Measured properties

[measured] CaSiO3 (wollastonite, metastable melting): heat of fusion = 62 kJ/mol
[measured] Ti: heat of fusion = 13 kJ/mol
[measured] H2O (ice, at the melting point): heat of fusion = 6 kJ/mol
[measured] Li2Si2O5: heat of fusion = 53.97 kJ/mol
[measured] CuCl: heat of fusion = 7 kJ/mol
[measured] Cu2S: heat of fusion = 10.88 kJ/mol
[measured] FeI2: heat of fusion = 45 kJ/mol
[measured] FeBr2: heat of fusion = 50.21 kJ/mol
[measured] BeCl2 (orthorhombic): heat of fusion = 8.7 kJ/mol
[measured] H2Te: heat of fusion = 4.1 kJ/mol
[measured] Sn (white): heat of fusion = 7.2 kJ/mol
[measured] Th: heat of fusion = 15 kJ/mol